Values from experiment

C (Fd-3m, at 9.993e+07 nm, diamond, microwave, at 3 GHz) | experimental | refractive index 2.38
Na3Li3Al2F12 (Ia-3d, at 535 nm, cryolithionite, garnet type) | experimental | refractive index 1.3408
CaHAsO4(H2O) (at 589 nm, haidingerite, least principal value) | experimental | refractive index 1.59
BP (extrapolated to infinite wavelength) | experimental | refractive index 2.78
BN (at 500 nm, hexagonal, in the basal plane, 300 K) | experimental | refractive index 2.2
CaZrO3 (Pnma, at 589 nm, orthorhombic perovskite, least principal value) | experimental | refractive index 2.05
GaP (F-43m, at 10000 nm, zincblende) | experimental | refractive index 2.9
Rb4Pu(SO4)4(H2O)2 (at 589 nm, greatest principal value) | experimental | refractive index 1.563